Measured properties

[experimental] KPtF6 (for Pt, 298 K): effective paramagnetic moment = 0.87 μB
[experimental] Tb0.8Dy0.2Al2 (average per rare-earth atom): effective paramagnetic moment = 9.96 μB
[experimental] K2Cu(SO4)2(H2O)6 (for Cu, 80 K): effective paramagnetic moment = 1.91 μB
[experimental] Fe2(SO4)3(H2O)9 (coquimbite, single-temperature value near room temperature, for Fe): effective paramagnetic moment = 5.87 μB
[experimental] Nd (powder, from chi*T at this temperature, for Nd, 90 K): effective paramagnetic moment = 3.49 μB
[experimental] Ni2MnSn (Fm-3m, L2_1 Heusler, for Mn): effective paramagnetic moment = 4.9 μB
[experimental] Fe(NH3)6Cl2 (high spin, for Fe): effective paramagnetic moment = 5.45 μB
[experimental] GdP (for Gd): effective paramagnetic moment = 7.7 μB
[experimental] K3FeF6 (for Fe): effective paramagnetic moment = 6 μB
[experimental] U0.9Y0.1Ga2 (P6/mmm, AlB2 type, for U): effective paramagnetic moment = 3.1 μB
[experimental] SmRh4B4 (Curie-Weiss fit with Van Vleck term, for Sm): effective paramagnetic moment = 0.632 μB
[experimental] CeRhSn (P-62m, polycrystal, ZrNiAl type, preferentially oriented grains, fit above 100 K, for Ce, along c): effective paramagnetic moment = 1.47 μB
[experimental] CeAu2In (Fm-3m, L2_1 (Heusler), for Ce): effective paramagnetic moment = 2.57 μB
[experimental] La4Ba2Cu2O10 (P4/mbm, La 422-phase, tetragonal P4/mbm, for Cu): effective paramagnetic moment = 1.54 μB
[experimental] Ce2(SO4)3(H2O)8 (for Ce): effective paramagnetic moment = 2.39 μB
[experimental] NaVS2 (R-3m, α-NaFeO2 type, for V, 293 K): effective paramagnetic moment = 2.1 μB